composition, source, unit cell
"Sn (Fd-3m, α, diamond, phase stable below 13 C)", measured, a = 6.49 Å
"TlBr (Pm-3m, CsCl type, 298 K)", measured, a = 3.97 Å
"Xe (Fm-3m, fcc, 88 K)", measured, a = 6.21 Å
"Cu1.50Te (film, tetragonal γII)", measured, "a = 3.98 Å, c = 6.55 Å"
"Pb(Zn0.333Nb0.667)0.2(Zr0.5Ti0.5)0.8O3 (ceramic, tetragonal perovskite, doped with 0.1 wt% CoCO3, coexists with rhombohedral phase)", measured, "a = 4 Å, c = 4.03 Å"
"Ca2(H2O)2.5BeAl2Si4O13(OH)2 (I4/mcm, roggianite)", measured, "a = 18.33 Å, c = 9.16 Å"
"Na2KC60 (Pa-3, sc)", measured, a = 14.03 Å
"Ce1.1208Fe4B4 (P42/n, 298 K)", measured, a = 7.09 Å
Sb2Se3 (D5_8), measured, "a = 11.58 Å, b = 11.68 Å, c = 3.98 Å"
Al2PO4(OH)3 (augelite), measured, b = 7.99 Å
"V3S (α (high-temperature), tI32)", measured, "a = 9.47 Å, c = 4.59 Å"
"HgAl2S4 (I-4, defect chalcopyrite, 298 K)", measured, "a = 5.49 Å, c = 10.26 Å"
"GdCo5 (P6/mmm, CaCu5 type)", measured, "a = 4.98 Å, c = 3.97 Å"
"ErBa2Cu3O6.82 (orthorhombic, as grown under 1 atm O2)", measured, "a = 3.82 Å, b = 3.88 Å, c = 11.66 Å"
"Si32C13N55 (film, α-Si3N4 type, nanocrystalline layer of film, film composition)", measured, "a = 7.82 Å, c = 5.73 Å"
MgSO4(H2O)1 (kieserite), measured, "a = 6.89 Å, b = 7.69 Å, c = 7.65 Å"